Laboratory data

compound & method & density [g/cm³] \\
\hline
PBr5 (Pbcm, orthorhombic) & experiment & 3.6 \\